Values from experiment

According to lab measurements, Zr4Si (incongruent (peritectic)) has a melting point of 1630 °C. In the laboratory, Cs3GdI6 shows a melting point of 712 °C. According to lab measurements, TlSbTe2 (R-3m) has a melting point of 480 °C. According to lab measurements, SnSe (orthorhombic) has a melting point of 874 °C. According to lab measurements, Pd0.472Cu0.528 has a melting point of 1223 °C. In the laboratory, CsBO2 shows a melting point of 732 °C. In the laboratory, Mo2C (β, hexagonal L'3) shows a melting point of 2520 °C. In the laboratory, Pt0.899Ir0.101 shows a melting point of 1780 °C. In the laboratory, NbF5 shows a melting point of 80.2 °C. According to lab measurements, MgCl2 has a melting point of 714 °C. According to lab measurements, V2C (approximate) has a melting point of 2166 °C. In the laboratory, Al (EC (electrical conductor) grade) shows a melting point of 660 °C. According to lab measurements, SrSO4 has a melting point of 1606 °C. According to lab measurements, Al2BaO4 has a melting point of 1811 °C. According to lab measurements, Ne (solid) has a melting point of -248.7 °C. In the laboratory, Lu2O3 (cubic) shows a melting point of 2427 °C. In the laboratory, PbBi6Te10 (rhombohedral, incongruent) shows a melting point of 578 °C. According to lab measurements, GdI3 has a melting point of 940 °C. According to lab measurements, LiCl (Fm-3m, NaCl structure) has a melting point of 610 °C. In the laboratory, NaHSO4 (triclinic) shows a melting point of 182 °C. In the laboratory, Si shows a melting point of 1425 °C. In the laboratory, BF3(SO2) shows a melting point of -96 °C. According to lab measurements, Na2SO4(H2O)10 (mirabilite) has a melting point of 32.38 °C. In the laboratory, Al6Si2O13 (mullite) shows a melting point of 1840 °C.